Values from experiment

| composition | Vickers hardness [kgf/mm²], lab-measured |
|---|---|
| FeO (wustite, approximate, inclusion in steel) | 430 |
| Mo0.9477Os0.0523 (186 K) | 370 |
| BeO (298 K) | 1300 |
| CuO (tenorite, natural mineral, 100 g load) | 236 |